Experimental results

## Al (99% pure, 573.15 K)
Experimental results
thermal conductivity: 222 W/(m K)

## Mo (1200 K)
Experimental results
thermal conductivity: 108 W/(m K)

## H2O (ice)
Experimental results
thermal conductivity: 2 W/(m K)

## Ti3O (300 to 1100 K)
Experimental results
thermal conductivity: 2.9 W/(m K)

## CaCO3 (polycrystal, calcite, 298 K)
Experimental results
thermal conductivity: 3.6 W/(m K)

## Cu0.706Zn0.294 (293 K)
Experimental results
thermal conductivity: 109 W/(m K)

## MgO (298 K)
Experimental results
thermal conductivity: 49 W/(m K)

## ThO2 (ceramic, 3-7% porosity, 373 K)
Experimental results
thermal conductivity: 9.2 W/(m K)

## Be (773 K)
Experimental results
thermal conductivity: 109 W/(m K)

## ZrC (Fm-3m, ceramic, rock salt, 298 K)
Experimental results
thermal conductivity: 25 W/(m K)

## Er2Zr2O7 (Fm-3m, ceramic, fluorite, 1073 K)
Experimental results
thermal conductivity: 1.5 W/(m K)

## NaCl (halite, approximate value for the rock-forming mineral)
Experimental results
thermal conductivity: 6.3 W/(m K)

## BeO (298 K)
Experimental results
thermal conductivity: 242 W/(m K)

## Mg (at 0 or 20 C, 293 K)
Experimental results
thermal conductivity: 172 W/(m K)

## TiN (Fm-3m, B1)
Experimental results
thermal conductivity: 30 W/(m K)

## Al0.4Ga0.6N
Experimental results
thermal conductivity: 25 W/(m K)

## Bi (298 K)
Experimental results
thermal conductivity: 7.9 W/(m K)

## Ar (solid, 60 K)
Experimental results
thermal conductivity: 0.3 W/(m K)

## CaSiO3 (polycrystal, wollastonite, 298 K)
Experimental results
thermal conductivity: 4 W/(m K)

## Bi2Te3 (p-type, 300 K)
Experimental results
thermal conductivity: 1.7 W/(m K)

## CaCO3 (in the basal plane, 373 K)
Experimental results
thermal conductivity: 3.6 W/(m K)

## UO2 (ceramic, dense, fine-grained, typical value, 773 K)
Experimental results
thermal conductivity: 4.5 W/(m K)

## ZrSiO4 (zircon, single crystal or low-porosity sintered, 1273 K)
Experimental results
thermal conductivity: 4.2 W/(m K)

## CdSe (hexagonal, point group 6mm, along c, 293 K)
Experimental results
thermal conductivity: 6.9 W/(m K)

## Be3Al2Si6O18 (beryl, in the basal plane, 298 K)
Experimental results
thermal conductivity: 7.8 W/(m K)

## CdGeAs2 (in the basal plane)
Experimental results
thermal conductivity: 4.2 W/(m K)

## GaP (298 K)
Experimental results
thermal conductivity: 80 W/(m K)

## BAs (F-43m, zincblende, natural boron, highest of many spots, 298 K)
Experimental results
thermal conductivity: 1160 W/(m K)

## Be (fibre)
Experimental results
thermal conductivity: 180 W/(m K)

## ThC2 (298 K)
Experimental results
thermal conductivity: 24 W/(m K)

## SiC (ceramic, solid-state sintered with B4C additive, approximate, 298 K)
Experimental results
thermal conductivity: 120 W/(m K)

## S (293 K)
Experimental results
thermal conductivity: 0.26 W/(m K)